Li (occupied s band) by measurement -> valence band width 3 eV
Ga2O3 (C2/m, β) by measurement -> valence band width 7.4 eV
LiCl (Fm-3m, NaCl structure) by measurement -> valence band width 5 eV